Experimental results

composition, source, diffusion prefactor D0 [cm²/s]
"PbTe (tracer, Pb-rich crystals, for Pb, 823 to 973 K)", experimental, 3.1e-06
"Ni64Zr36 (amorphous, for Au)", experimental, 0.01